Values from experiment

In the laboratory, Cu6Sn5 (296 K) shows a Poisson's ratio of 0.31.
In the laboratory, Al2O3 (ceramic, 99% pure, density 3.83 g/cm3) shows a Poisson's ratio of 0.21.
In the laboratory, CsI (polycrystal, cubic, polycrystalline average calculated from single-crystal elastic data, 293 K) shows a Poisson's ratio of 0.27.
In the laboratory, Si3N4 (ceramic, sintered, mean over range, 300 to 1260 K) shows a Poisson's ratio of 0.27.
In the laboratory, Nb (Im-3m, bcc, 298 K) shows a Poisson's ratio of 0.4.
In the laboratory, Ba8Cu5Ge41 (clathrate, 298 K) shows a Poisson's ratio of 0.28.
In the laboratory, YbB6 (single-crystal value, equals c12/(c11+c12), along [100], 200 K) shows a Poisson's ratio of 0.2.
In the laboratory, HfNiSn (polycrystal, half-Heusler) shows a Poisson's ratio of 0.22.
In the laboratory, Ni (polycrystal, wrought, commercial purity 99% Ni) shows a Poisson's ratio of 0.31.
In the laboratory, Al (298 K) shows a Poisson's ratio of 0.31.
In the laboratory, SiC (polycrystal, chemical vapour composite, beta-SiC seeded with alpha-SiC grains, 298 K) shows a Poisson's ratio of 0.17.
In the laboratory, Nd (α, 298 K) shows a Poisson's ratio of 0.28.
In the laboratory, SiO2 (α, isotropic aggregate average) shows a Poisson's ratio of 0.077.
According to lab measurements, Pt0.552Rh0.448 (30 wt% Rh, 1373 K) has a Poisson's ratio of 0.35.
In the laboratory, Pd0.8815Al0.102Ru0.0165 (polycrystal, fcc solid solution, annealed) shows a Poisson's ratio of 0.37.
In the laboratory, CaWO4 (tetragonal, Hill average of single-crystal elastic constants, 293 K) shows a Poisson's ratio of 0.31.
In the laboratory, Si (film, polysilicon, first set, 298 K) shows a Poisson's ratio of 0.22.
In the laboratory, H2O (ice, 273 K) shows a Poisson's ratio of 0.33.
According to lab measurements, Dy has a Poisson's ratio of 0.24.
In the laboratory, NaBrO3 (cubic, Hill average of single-crystal constants, adiabatic, 298 K) shows a Poisson's ratio of 0.27.
According to lab measurements, Ge (isotropic aggregate from single-crystal data) has a Poisson's ratio of 0.21.
In the laboratory, SiO2 (amorphous, film) shows a Poisson's ratio of 0.19.
In the laboratory, Au (fcc) shows a Poisson's ratio of 0.42.
According to lab measurements, Ti3SiC2 (polycrystal, 298 K) has a Poisson's ratio of 0.19.
In the laboratory, CsBr (polycrystal, Hill average computed from single-crystal elastic constants, 293 K) shows a Poisson's ratio of 0.27.
In the laboratory, SiO2 (amorphous, film, thermally grown on Si) shows a Poisson's ratio of 0.17.
According to lab measurements, U (α) has a Poisson's ratio of 0.25.
In the laboratory, Ta (Im-3m, bcc, 298 K) shows a Poisson's ratio of 0.34.
According to lab measurements, SiC has a Poisson's ratio of 0.21.
According to lab measurements, CoO (Fm-3m, rock salt, from stiffness constants, along [100]) has a Poisson's ratio of 0.36.
According to lab measurements, Sn (polycrystal, cast rod) has a Poisson's ratio of 0.33.
According to lab measurements, NaBr has a Poisson's ratio of 0.21.